Laboratory data

## PbWO4 (at 589 nm, monoclinic, middle principal value)
Experimental results
refractive index: 2.27

## LiB3O5 (at 253.7 nm, greatest principal value)
Experimental results
refractive index: 1.6792

## Al2(AsO4)(OH)3(H2O)3 (at 589 nm, bulachite, greatest principal value)
Experimental results
refractive index: 1.548

## CaB2O4(H2O) (at 589 nm, korzhinskite, least principal value)
Experimental results
refractive index: 1.642

## Ca2Al1.5Mn1.5(SiO4)3OH (at 589 nm, piemontite, greatest principal value)
Experimental results
refractive index: 1.796

## ZrO2 (at 633 nm)
Experimental results
refractive index: 2.2

## Mn(ClO4)2(H2O)6 (at 589 nm, in the basal plane)
Experimental results
refractive index: 1.492

## AgAsS2 (at 671 nm, biaxial phase formed on heating trechmannite, least principal value)
Experimental results
refractive index: 2.48